Values from experiment

According to lab measurements, Li2SO4(H2O) (monoclinic, point group 2) has a piezoelectric coefficient d16 of -2 pC/N.